- Mo (373 K): thermal conductivity (measured) 132 W/(m K)